Laboratory data

## Pd4Se (P-421c, tetragonal)
Experimental results
unit cell: a = 5.232 Å, c = 5.647 Å

## In0.5TaS2 (metal-intercalated layer compound)
Experimental results
unit cell: a = 3.32 Å, c = 7.97 Å

## Cu7.33Pb1.33Bi11.33S22 (padĕraite)
Experimental results
unit cell: a = 17.573 Å, b = 3.943 Å, c = 28.423 Å

## Ni3Sn (P63/mmc, D0_19, phase stable below 900 C)
Experimental results
unit cell: a = 5.305 Å, c = 4.254 Å

## Pb3Sm(PO4)3 (I-43d, powder, eulytite)
Experimental results
unit cell: a = 10.305 Å

## (NH4)2In(PO4)(HPO4) (orthorhombic)
Experimental results
unit cell: a = 17.459 Å, b = 9.2 Å, c = 9.72 Å

## UO2.20 (Fm-3m, fluorite)
Experimental results
unit cell: a = 5.433 Å

## Sr(Co0.5Mo0.5)O3 (perovskite type)
Experimental results
unit cell: a = 3.937 Å, c = 3.976 Å

## PdSb (P63/mmc, sudburyite)
Experimental results
unit cell: a = 4.083 Å, c = 5.602 Å

## LaBa2ZrO5.5 (Fm-3m)
Experimental results
unit cell: a = 8.39 Å

## PuO2 (Fm-3m, fluorite)
Experimental results
unit cell: a = 5.395 Å

## YCr0.25Re0.75B4 (298 K)
Experimental results
unit cell: a = 5.959 Å, b = 11.521 Å, c = 3.566 Å